Values from experiment

[experimental] HgTl2Ba4Cu2O10 (I4/mmm): unit cell = a = 3.86 Å, c = 42.2 Å
[experimental] Ca10(VO4)6Cl2 (apatite): unit cell = a = 10.16 Å